Laboratory data

Cu2Sn3S7 (monoclinic) | experimental | unit cell a = 12.68 Å
K2Sn2S5 (monoclinic) | experimental | unit cell a = 11.07 Å
SmS1.94 (YS2 type, tetragonal) | experimental | unit cell a = 7.96 Å, c = 7.96 Å
Li3NiMnCoO6 (film, layered, oxygen-deficient, cation-disordered epitaxial film on Al2O3(0001), grown at 700 C, 10 mTorr O2) | experimental | unit cell c = 14.41 Å
GdC2 (I4/mmm, CaC2 type, along c) | experimental | unit cell c = 6.28 Å
RhGe (MnP type (B31), Pbnm setting) | experimental | unit cell a = 6.48 Å, b = 5.7 Å, c = 3.25 Å
Ba7Nb3.95Cr0.05MoO20.025 (P-3m1, powder, 7H polytype, 298 K) | experimental | unit cell a = 5.86 Å, c = 16.54 Å
P2O5 (orthorhombic) | experimental | unit cell a = 9.19 Å, b = 4.89 Å, c = 7.16 Å
Cd4SiS6 (monoclinic) | experimental | unit cell c = 12.34 Å
Mg3Si2O5(OH)4 (clinochrysotile 2Mc1) | experimental | unit cell a = 5.32 Å, b = 9.2 Å, c = 14.64 Å
B28N (tetragonal, I-tetragonal boron type) | experimental | unit cell a = 9.02 Å, c = 5.26 Å
AgNCS (monoclinic, 298 K) | experimental | unit cell a = 8.74 Å, b = 7.96 Å, c = 12.32 Å
Ca2.4Sr0.6Co4O9 (ceramic, misfit-layered cobaltite, CoO2 sublattice of misfit structure, oxygen content 9+delta) | experimental | unit cell b = 2.82 Å
Ru (293 K) | experimental | unit cell a = 2.71 Å, c = 4.28 Å
Ca0.94Gd0.06Bi4Ti4O15 (ceramic, orthorhombic A21am, 0.2 wt% MnCO3 added, 298 K) | experimental | unit cell a = 5.43 Å, b = 5.41 Å, c = 40.74 Å
U0.81Pu0.19O2 (Fm-3m, fluorite) | experimental | unit cell a = 5.46 Å